{"formula": "SiC (P63mc, 6H, 300 K)", "source": "experimental", "heat capacity [J/(mol K)]": 26.8}
{"formula": "Cu (annealed, 293.15 K)", "source": "experimental", "heat capacity [J/(mol K)]": 24.5}
{"formula": "Tl (hcp, 298 K)", "source": "experimental", "heat capacity [J/(mol K)]": 26.6}
{"formula": "CaSO4(H2O)2 (gypsum, 302.1 K)", "source": "experimental", "heat capacity [J/(mol K)]": 189}
{"formula": "Ag2CrO4 (298 K)", "source": "experimental", "heat capacity [J/(mol K)]": 142.3}
{"formula": "CaCO3", "source": "experimental", "heat capacity [J/(mol K)]": 80.57}
{"formula": "Ti2O3 (R-3c, corundum structure, 300 K)", "source": "experimental", "heat capacity [J/(mol K)]": 97.4}
{"formula": "Al (293 K)", "source": "experimental", "heat capacity [J/(mol K)]": 24.2}